Values from experiment

Experiments find that TiO2 (P42/mnm, rutile, 298.15 K) has a standard entropy of 50.62 J/(mol K).
Experiments find that V6O13 (298 K) has a standard entropy of 335 J/(mol K).
Experiment gives MnF2 (298 K) a standard entropy of 93.16 J/(mol K).
Experiments find that Th (Fm-3m, fcc, 298 K) has a standard entropy of 53.39 J/(mol K).